Ni3Al (800 K) was studied experimentally, and its Seebeck coefficient equals -4.3 μV/K.
Bi2Te2.79Se0.21 (polycrystal, 6e+19 carriers per cm³, n-type, ball milled 15 h, hot pressed or annealed 350 C) was studied experimentally, and its Seebeck coefficient equals -110 μV/K.
As measured, Os (older Pb reference scale, 273 K) is found to have a Seebeck coefficient of -4 μV/K.
As measured, ZrGe is found to have a Seebeck coefficient of -8.2 μV/K.
As measured, Hf (orientation average, 80 K) is found to have a Seebeck coefficient of 0 μV/K.
Ni0.76Al0.24 (Pm-3m, L1_2, smoothed values, 500 K) was studied experimentally, and its Seebeck coefficient equals 7.9 μV/K.
Au (99.99% pure, 273 K) was studied experimentally, and its Seebeck coefficient equals 1.7 μV/K.
As measured, CoAs3 (Im-3, polycrystal, 5.7e+17 carriers per cm³, skutterudite, p-type, hot-pressed, 99.6% dense, 298 K) is found to have a Seebeck coefficient of 26 μV/K.